Measured properties

formula	elastic constant C13 (lab-measured) [GPa]
Er (hexagonal, 298 K)	22.7
SiC (6H)	52
TiO2 (rutile)	146.6
Al2O3 (trigonal)	116
CaCO3 (R-3c, calcite)	50.8
Ba2NaNb5O15 (orthorhombic mm2, constant electric field)	50
SiO2 (α, 298 K)	12.6
U (alpha, 293 K)	21.76